{"formula": "Au2Pb (total of broad and narrow Drude terms, averaged over 9-300 K)", "source": "measured", "plasma energy [eV]": 3.9}